Experimental results

composition	zone-centre LO phonon (experimental) [meV]
InSb (F-43m, zinc blende, 300 K)	24.4
GaP (approximate; degenerate p-type, Au Schottky junction bias, 4.2 K)	52
Zn0.12Cd0.10Hg0.78Te (ZnTe-like mode)	25
InP (F-43m, zinc blende, 300 K)	42.7
Ga0.472In0.528As (film, undoped LPE layer, 2 K)	32
AlAs (298 K)	50
BP	102
InSb (polycrystal, 300 K)	23.9